Laboratory data

compound & method & linear thermal expansion coefficient [10⁻⁶/K] \\
\hline
KCl & experiment & 38 \\
Y2(MoO4)3 (orthorhombic Sc2(WO4)3 type, along a, 298 to 1073 K) & experiment & -11.69 \\